Measured properties

## MnS (cubic, 298 K)
Measured results
unit cell: a = 5.23 Å

## TbB6 (polycrystal)
Measured results
unit cell: a = 4.104 Å

## AgTlPbAs2S5 (hatchite, triclinic)
Measured results
unit cell: b = 7.81 Å

## YBa2Cu2.9Ni0.1O6.92 (ceramic, as-synthesized, slow cooled in O2)
Measured results
unit cell: a = 3.821 Å, b = 3.885 Å, c = 11.68 Å